By experiment, one obtains for Th0.985Ca0.015O1.985 (oxygen vacancy next to a Ca2+ ion; ThO2 + 1.5 mol% CaO, for O) a vacancy migration energy of 0.93 eV.

Measurements on Au (fcc) yield a vacancy migration energy of 0.83 eV.

Measurements on KI (doped material, for I) yield a vacancy migration energy of 1.29 eV.

By experiment, one obtains for NaCl (from extrinsic low-temperature region, for Na) a vacancy migration energy of 0.77 eV.

By experiment, one obtains for Si (doubly positive vacancy, cryogenic temperatures) a vacancy migration energy of 0.32 eV.

Measurements on Zn (P63/mmc, hcp, deduced from annealing stage III after irradiation) yield a vacancy migration energy of 0.46 eV.

By experiment, one obtains for Si (doubly negative vacancy, cryogenic temperatures, for Si) a vacancy migration energy of 0.18 eV.

Measurements on LaGaO3 (perovskite, for O) yield a vacancy migration energy of 0.727 eV.

Measurements on AgI (hexagonal, for Ag, along c) yield a vacancy migration energy of 0.5 eV.

By experiment, one obtains for Au (change of slope method, quenched from 700 C or below) a vacancy migration energy of 0.82 eV.

Measurements on Pt yield a vacancy migration energy of 1.43 eV.

Measurements on Fe0.61Al0.39 (Pm-3m, B2, effective enthalpy) yield a vacancy migration energy of 1.7 eV.